Laboratory data

ZnSe (F-43m, zincblende, Cr2+-doped laser material, 300 K) by measurement -> Knoop hardness 120 kgf/mm²
YAlO3 (along b) by measurement -> Knoop hardness 1190 kgf/mm²
TaB2 (30 g load) by measurement -> Knoop hardness 2537 kgf/mm²
SiO2 (amorphous, fused quartz, 200 g load) by measurement -> Knoop hardness 500 kgf/mm²
B4C (ceramic, 100 g load, molded, 298 K) by measurement -> Knoop hardness 2760 kgf/mm²
Ni (film, electroplated bright nickel test block, 50 gf load) by measurement -> Knoop hardness 633.2 kgf/mm²
C (Fd-3m, diamond, nominal value) by measurement -> Knoop hardness 8000 kgf/mm²
NiAl ((001) face, load-independent value extrapolated from load dependence, along [110]) by measurement -> Knoop hardness 218.8 kgf/mm²
CaF2 by measurement -> Knoop hardness 158 kgf/mm²
InAs (cubic) by measurement -> Knoop hardness 330 kgf/mm²
B4C (ceramic, 2 kg load) by measurement -> Knoop hardness 1997 kgf/mm²
MgAl2O4 by measurement -> Knoop hardness 1140 kgf/mm²
ZrC (100 g load) by measurement -> Knoop hardness 2150 kgf/mm²
MnS (Fm-3m, (111) face, rocksalt, along [1-10]) by measurement -> Knoop hardness 162 kgf/mm²
BeO ((10-10) face, average over in-plane indenter orientations) by measurement -> Knoop hardness 1000 kgf/mm²
Ti ((10-10) face, α, 100 g load, long axis of indenter parallel to c, crystal C) by measurement -> Knoop hardness 30 kgf/mm²
Al23O27N5 (ceramic, AlON) by measurement -> Knoop hardness 1950 kgf/mm²
ZnS by measurement -> Knoop hardness 355 kgf/mm²
B4C (ceramic, HK0.1 load) by measurement -> Knoop hardness 2800 kgf/mm²
C ((111) face, diamond, 300 K) by measurement -> Knoop hardness 11000 kgf/mm²
ZnS (25 g load, orientation-dependent) by measurement -> Knoop hardness 180 kgf/mm²
ZnS by measurement -> Knoop hardness 230 kgf/mm²
LiAlB14 (Imma, orthorhombic, 1 N load, 300 K) by measurement -> Knoop hardness 2620 kgf/mm²
Y2C3 (cubic) by measurement -> Knoop hardness 900 kgf/mm²